FeSb2O4 (P42/mbc) by measurement -> magnetic order antiferromagnetic
NiWO4 (P2/c) by measurement -> magnetic order antiferromagnetic
MnTe0.5Se0.5 (Fm-3m, NaCl type) by measurement -> magnetic order antiferromagnetic
MnS (face-centered cubic) by measurement -> magnetic order antiferromagnetic
DyFeO3 (below the spin-reorientation temperature; weak spontaneous moment along c above it) by measurement -> magnetic order antiferromagnetic
Sm0.5Ca0.5Mn0.85Co0.15O3 by measurement -> magnetic order ferrimagnetic
In2Mn2O7 (Fd-3m, pyrochlore) by measurement -> magnetic order ferromagnetic
Pr0.89Fe4Sb12 (Im-3, filled skutterudite) by measurement -> magnetic order ferrimagnetic